Experimental results

Experiment gives Au (Hall mobility, conductivity times Hall coefficient, Hall) an electron mobility of 31 cm²/(V s).
Experiment gives GaAs (1e+16 carriers per cm³, low field, doping density 1e16 cm-3, 300 K) an electron mobility of 5000 cm²/(V s).
Experiments find that Fe2O3 (ceramic, α, Ti-doped, drift, 1000 K) has an electron mobility of 0.1 cm²/(V s).
Experiment gives AlP (highest experimental value, Hall, 300 K) an electron mobility of 80 cm²/(V s).
Experiments find that Nd0.1Co4Sb12 (9e+19 carriers per cm³, skutterudite, nominal composition, measured void occupancy 3.2%) has an electron mobility of 16.1 cm²/(V s).
Experiments find that SiC (4H) has an electron mobility of 1020 cm²/(V s).
Experiment gives CaO (O2 pressure below 1e-6 mbar, Hall, 700 K) an electron mobility of 8 cm²/(V s).
Experiments find that GaAs (6.8e+17 carriers per cm³, n-type, Sn-doped, melt-grown, Hall, 298 K) has an electron mobility of 1800 cm²/(V s).